Laboratory data

Measurements on SiO2 (amorphous, film, 1s, as-received oxide film on Si, for O) yield a core-level binding energy of 533.1 eV. Measurements on Ni (3p, for Ni) yield a core-level binding energy of 68 eV. By experiment, one obtains for TiO2 (film, O 1s, oxide component, surface covered with dodecyl phosphate monolayer, C 1s at 285.0 eV, for O) a core-level binding energy of 530.1 eV. By experiment, one obtains for Cu2O (2s, C1s at 285.0 eV, for O) a core-level binding energy of 21.7 eV. Measurements on Ag (3p1/2, for Ag) yield a core-level binding energy of 602 eV. By experiment, one obtains for ZnSe (film, Se 3d5/2, relative to valence band maximum, for Se) a core-level binding energy of 52.86 eV. Measurements on Tl (5d5/2, for Tl) yield a core-level binding energy of 13 eV. Measurements on K2CrO4 (2p3/2, for Cr) yield a core-level binding energy of 579.4 eV.